In the laboratory, NaAlSi3O8 (albite, 298 K) shows a standard entropy of 50 cal/(mol K). In the laboratory, NaAlSi3O8 (high albite, 298 K) shows a standard entropy of 52 cal/(mol K).